Laboratory data

As measured, C (Fd-3m, diamond, 13C enriched (13C fraction 0.992)) is found to have an elastic constant C12 of 124.8 GPa.
Na (Im-3m, bcc, 298 K) was studied experimentally, and its elastic constant C12 equals 6.45 GPa.
As measured, InAs (300 K) is found to have an elastic constant C12 of 45.3 GPa.
W (Im-3m, bcc) was studied experimentally, and its elastic constant C12 equals 204.95 GPa.
As measured, Fe (Im-3m, bcc) is found to have an elastic constant C12 of 135 GPa.
As measured, NH4Cl (solid, 290 K) is found to have an elastic constant C12 of 8.66 GPa.
As measured, Y3Al5O12 (cubic (YAG)) is found to have an elastic constant C12 of 113 GPa.
Pb (Fm-3m, fcc, 298 K) was studied experimentally, and its elastic constant C12 equals 42.3 GPa.